Laboratory data

compound	heat of adsorption (lab-measured) [eV]
Fe (film, for N2, 90 K)	0.22
W ((110) face, single adatom binding energy, derived from desorption field relative to W adatom, for Rh)	7
Fe (for C2H4)	2.94
Al2O3 (R-3c, α, desorption energy, for C60)	1.1